Measured properties

formula	refractive index (lab-measured)
NiF2 (at 589 nm, tetragonal, in the basal plane)	1.526
C (Fd-3m, at 2500 nm, diamond)	2.3801
Na3AlF6 (at 589 nm, cryolite, anisotropic crystal)	1.3389
BaAl2(CO3)2(OH)4(H2O) (Pnma, at 589 nm, dresserite, greatest principal value)	1.601
K2Ge4O9 (at 589 nm, greatest principal value)	1.7591
YLiF4 (I41/a, at 1047 nm, tetragonal, along c)	1.47
Mg3Si2O5(OH)4 (at 589 nm, antigorite, mean of the principal indices)	1.57
CaBa(CO3)2 (at 589 nm, alstonite, natural, 4.25 wt% SrO, least principal value)	1.526
BaSi2O5 (amorphous, at 589 nm, glass)	1.609
CaAl2Si2O8 (at 589 nm, anorthite, least principal value)	1.575
MgAl(SO4)2F(H2O)18 (at 589 nm, wilcoxite, least principal value)	1.424
Na2S2O3(H2O)5 (at 589 nm, monoclinic, least principal value)	1.489